Values from experiment

| formula | Curie temperature [K], experimental |
|---|---|
| Mn3O4 (spinel) | 42 |
| Fe(ReO4)2 | 8.5 |